Table 3. Gap of some solids
Material	$E_g$ (eV)
Si3N4	5.05
VN0.80	0